{"formula": "HIO3 (at 400 nm, α, middle principal value, 293 K)", "source": "experimental", "refractive index": 2.0545}